Values from experiment

compound, source, core-level binding energy [eV]
"Ca12Al14O33 (amorphous, 2p3/2, C12A7 glass, for Ca)", experimental, 347
"Ir (4d5/2, for Ir)", experimental, 295.8
"Pd (3d3/2, for Pd)", experimental, 340
"Yb2O3 (film, 4d multiplet, 3rd of 5 peaks, surface oxide on Yb metal, for Yb)", experimental, 193.7
"NaBr (3p3/2, for Br)", experimental, 182
"Tl2Ba2CuO6 (4f7/2, scraped in vacuum, for Tl)", experimental, 118.2
"KI (2p3/2, for K)", experimental, 294
"Cu2O (2p3/2, for Cu)", experimental, 932.7
"CdO (1s, for O, 300 K)", experimental, 529.2
"Nd (4s1/2, for Nd)", experimental, 321
"Er (5p, doublet not resolved, for Er)", experimental, 29
"NdBa0.5Sr0.5Co1.8Cu0.2O5 (P4/mmm, tetragonal double perovskite, 2p3/2, Cu+ component, oxygen content 5+delta, for Cu)", experimental, 931.4
"Ag2O (3d5/2, for Ag)", experimental, 367.4
"SiC (C 1s, carbide component, Ar-activated reoxidised surface, for C)", experimental, 283.5
"C3N4 (powder, graphitic (g-C3N4), 1s, graphitic N component; adventitious C 1s at 284.6 eV, for N)", experimental, 400.8
"Se (2s, for Se)", experimental, 1652
"CoO (Co 2p3/2, for Co)", experimental, 780.4
"Cs (5p3/2, for Cs)", experimental, 12
"Ag80Pd20 (3d5/2, for Pd)", experimental, 334.9
"(ZrO2)92(Y2O3)7.8(Tb4O7)0.2 (Fm-3m, cubic (c-ZrO2), 1s, higher-energy of two peaks, before annealing, for O)", experimental, 531.8
"Mo0.85Re0.15S2 (4f7/2, Re-Re dimer, for Re)", experimental, 41.2
"Fe2O3 (O 1s, lattice oxygen, for O)", experimental, 529.8
"Sr2FeMoO6 (powder, double perovskite, 3d5/2, Mo5+ component, unannealed, slightly oxygen-deficient, for Mo)", experimental, 230.86
"NiAl2O4 (1s, C 1s at 284.6 eV, for O)", experimental, 530.6
"Y2O3 (film, Y 3d5/2, C 1s reference at 285 eV, for Y)", experimental, 156.3
"CsI (3p1/2, for Cs)", experimental, 1065
"ZrC (film, 3d5/2, ZrC component in Zr-C coating with 63 at.% C, for Zr, 298 K)", experimental, 180.3
"TiO2 (powder, 1s, lattice oxygen, 85% anatase/15% rutile support with 0.3 wt% Au-Pd, for O)", experimental, 530.3
"UO2 (4f7/2, for U)", experimental, 379.2
"SiO2 (amorphous, film, 2p, oxide on oxidized Si, for Si)", experimental, 103.4
"K2HAsO4 (3p, charging-corrected, relative to vacuum, for K)", experimental, 21.8
"Fe3Si (Fe 2p line, for Fe)", experimental, 708.5